Laboratory data

Experiment gives TiO2 (I41/amd, anatase, along c) a static permittivity of 23. Experiments find that CaLa2Nd2Ti4O15 (ceramic, microwave frequency) has a static permittivity of 42. Experiments find that CuBr (ZnS structure) has a static permittivity of 6.6. Experiments find that Si (amorphous, hydrogenated a-Si:H) has a static permittivity of 12.